Measured properties

| composition | unit cell, experimental |
|---|---|
| AgBr | a = 5.77 Å |
| Ag2S (acanthite) | a = 4.23 Å, b = 6.93 Å, c = 7.86 Å |
| BaTi4O9 (orthorhombic) | a = 14.53 Å, b = 3.8 Å, c = 6.29 Å |
| Na2TiF6 (P-3m1, hexagonal) | a = 9.2 Å, c = 5.13 Å |
| LiCo0.5Ti0.5O2 (LiFeO2 type) | a = 4.17 Å |
| U2AlCu9 (P63/mmc, MgZn2 type) | a = 4.99 Å, c = 9.04 Å |
| Pb10(PO4)6F2 (P63/m, apatite) | c = 7.28 Å |
| LaOFeAs (P4/nmm, powder, tetragonal, ZrCuSiAs type, 300 K) | a = 4.03 Å, c = 8.74 Å |
| Y2Ni15B6 (298 K) | a = 14.22 Å, b = 10.68 Å, c = 9.58 Å |
| K (Im-3m, bcc, low temperature, samples possibly strained) | a = 5.22 Å |
| Tm2O3 (Ia-3, cubic C-type (bixbyite)) | a = 10.49 Å |
| K2Hg3Ge2S8 (orthorhombic) | c = 8.29 Å |